[measured] Fe (α bcc, 293 K): density = 7.87 g/cm³
[measured] Fe (electrolytic, rolled, 293 K): density = 7.9 g/cm³
[measured] NH4H2PO4 (point group -42m): density = 1.8 g/cm³
[measured] Ca2Cu2Si3O10(H2O)2 (kinoite): density = 3.16 g/cm³
[measured] BaO (Fm-3m, NaCl structure): density = 5.992 g/cm³
[measured] BaCdGeS4 (orthorhombic, X-ray density): density = 4.08 g/cm³
[measured] Ag0.899Pd0.101: density = 10.57 g/cm³
[measured] Ca3Cr2(SiO4)3 (Ia-3d, garnet (uvarovite), pure synthetic): density = 3.9 g/cm³
[measured] Cs3Lu2I9 (Ce-doped): density = 4.8 g/cm³
[measured] Na2SiO3(H2O)5: density = 1.8 g/cm³
[measured] Cs3BAs2 (monoclinic): density = 3.929 g/cm³
[measured] KMg(SO4)Cl(H2O)3 (kainite): density = 2.15 g/cm³
[measured] LiVO2 (Fd-3m, high-pressure form, cubic): density = 4.23 g/cm³
[measured] Sm (trigonal, 298 K): density = 7.54 g/cm³
[measured] Yb (α (fcc), 298 K): density = 6.972 g/cm³
[measured] Y3Al5O12 (garnet, doped with 0.725 wt% Nd): density = 4.56 g/cm³